Experimental results

According to lab measurements, PbO (film, transparent range 0.45-2 um) has a refractive index of 2.55.
In the laboratory, Pb4O2SiO4 (at 589 nm, least principal value) shows a refractive index of 2.31.
According to lab measurements, Al2SiO4F2 (at 589.3 nm, topaz, middle principal value) has a refractive index of 1.6181.
According to lab measurements, CsI (film, visible) has a refractive index of 1.806.
In the laboratory, Ge (at 5000 nm) shows a refractive index of 4.017.
According to lab measurements, LiI (Fm-3m, rocksalt) has a refractive index of 1.95.
According to lab measurements, CaCO3 (powder, mean index of pigment) has a refractive index of 1.57.
According to lab measurements, NaCaB5O6(OH)6(H2O)5 (P-1, at 589 nm, ulexite, least principal value) has a refractive index of 1.491.
In the laboratory, Al2SiO5 (at 589 nm, andalusite, natural, 2.8% of Al replaced by Mn, Fe, Ti, least principal value) shows a refractive index of 1.637.
According to lab measurements, Na4Zn2Si7O18(H2O)5 (Fdd2, at 589 nm, gaultite, middle principal value) has a refractive index of 1.521.
In the laboratory, Cu (film, at 23.84 nm) shows a refractive index of 0.954.
In the laboratory, CsBH4 (at 589.6 nm, fcc) shows a refractive index of 1.498.